Laboratory data

GdCl3(H2O)6 by measurement -> Néel temperature 0.182 K
Ho2PdSi3 by measurement -> Néel temperature 7.7 K
LiFePO4 (Pnma, olivine) by measurement -> Néel temperature 53 K
FeGe (hexagonal) by measurement -> Néel temperature 410 K